Values from experiment

ZnS (cubic, 300 K) by measurement -> linear thermal expansion coefficient 6 10⁻⁶/K
SiC (α, 100 K) by measurement -> linear thermal expansion coefficient 0.14 10⁻⁶/K
Be (P63/mmc, polycrystal, hcp, unworked isostatically pressed powder metallurgy metal, 278 to 333 K) by measurement -> linear thermal expansion coefficient 11.4 10⁻⁶/K
NaPO3 (amorphous, glass) by measurement -> linear thermal expansion coefficient 22 10⁻⁶/K
BaSnB2O6 (ceramic, commercial low-temperature co-fired ceramic) by measurement -> linear thermal expansion coefficient 5.4 10⁻⁶/K
LuVO4 (I41/amd, zircon, along c, 298 to 1273 K) by measurement -> linear thermal expansion coefficient 11.8 10⁻⁶/K
Al (electroplated, 298 K) by measurement -> linear thermal expansion coefficient 22.7 10⁻⁶/K
Al2O3 (ceramic, α, 99.5% Al2O3 ceramic, 294 to 1073 K) by measurement -> linear thermal expansion coefficient 7.6 10⁻⁶/K
La (hexagonal, 293 K) by measurement -> linear thermal expansion coefficient 4.99 10⁻⁶/K
ZnO (P63mc, wurtzite, along c, 273 to 673 K) by measurement -> linear thermal expansion coefficient 5 10⁻⁶/K
CaMn0.9Nb0.1O3 (powder, orthorhombic perovskite, in air, may include chemical expansion, along a, 298 to 1173 K) by measurement -> linear thermal expansion coefficient 9.5 10⁻⁶/K
Al2O3 (ceramic, about 99.6% pure alumina substrate, 298 to 673 K) by measurement -> linear thermal expansion coefficient 7.4 10⁻⁶/K
Au (373 K) by measurement -> linear thermal expansion coefficient 14.2 10⁻⁶/K
Th (Fm-3m, α, fcc, 80 K) by measurement -> linear thermal expansion coefficient 10.9 10⁻⁶/K
Al (99.971% purity) by measurement -> linear thermal expansion coefficient 23.29 10⁻⁶/K
BeO (ceramic, 293 to 1273 K) by measurement -> linear thermal expansion coefficient 8.9 10⁻⁶/K